Measured properties

Experiment gives Sr0.75Ba0.25Nb2O6 (tungsten bronze, maximum value) a spontaneous polarisation of 32 μC/cm².
Experiments find that Ba1.3Sr3.7Nb10O30 (tungsten bronze type) has a spontaneous polarisation of 32 μC/cm².
Experiments find that Te(OH)6(NH4H2PO4)2(NH4)2HPO4 (ferroelectric Pn, along [101]*) has a spontaneous polarisation of 2 μC/cm².
Experiment gives PbTiO3 (perovskite, 298 K) a spontaneous polarisation of 75 μC/cm².
Experiment gives Ca3Ti2O7 (Ruddlesden-Popper) a spontaneous polarisation of 8 μC/cm².
Experiment gives KNO3 (R3m, γ, solidified from melt, crystal orientation unknown, 394 K) a spontaneous polarisation of 6.3 μC/cm².
Experiment gives KH2PO4 (ferroelectric phase, along c) a spontaneous polarisation of 4.7 μC/cm².
Experiment gives KNbO3 (saturation polarisation, at Curie temperature, 707 K) a spontaneous polarisation of 26 μC/cm².
Experiment gives Sb5O7I (Pc, 2MA (beta), 298 K) a spontaneous polarisation of 0.5 μC/cm².
Experiments find that Pb(Zr0.52Ti0.48)O3 (film, perovskite, approximate value) has a spontaneous polarisation of 52 μC/cm².
Experiments find that Sr0.998Ca0.002TiO3 (rms value derived from birefringence, extrapolated to 0 K, along [110]) has a spontaneous polarisation of 0.98 μC/cm².
Experiment gives BiSI (II) a spontaneous polarisation of 7 μC/cm².
Experiment gives PbTiO3 (perovskite, maximum value) a spontaneous polarisation of 80 μC/cm².
Experiment gives K4Fe(CN)6(H2O)3 (maximum value, 218.5 K) a spontaneous polarisation of 1.3 μC/cm².
Experiments find that Ca3Co1.04Mn0.96O6 (approximate, magnetically induced, low temperature, zero magnetic field, along c) has a spontaneous polarisation of 0.009 μC/cm².
Experiments find that SrBi2Ta2O9 has a spontaneous polarisation of 19 μC/cm².
Experiment gives NH4Fe(SO4)2(H2O)12 (phase II, about 2 K below Curie temperature, 60 Hz) a spontaneous polarisation of 0.4 μC/cm².
Experiment gives HoMnO3 (P63cm, hexagonal) a spontaneous polarisation of 5.6 μC/cm².
Experiment gives Bi4Ti3O12 (approximate, component out of a-b plane, along c) a spontaneous polarisation of 4 μC/cm².
Experiments find that KH2PO4 (along c, 96 K) has a spontaneous polarisation of 5.3 μC/cm².
Experiments find that TbMn2O5 has a spontaneous polarisation of 0.04 μC/cm².
Experiment gives LiNbO3 (R3c, LiNbO3 type, congruent composition, approximate, 10 s field cycle, along c) a spontaneous polarisation of 80 μC/cm².
Experiments find that Bi0.5Na0.5TiO3 (film, remanent polarisation) has a spontaneous polarisation of 20.9 μC/cm².
Experiment gives RbH2AsO4 (KH2PO4 type, along c) a spontaneous polarisation of 5.6 μC/cm².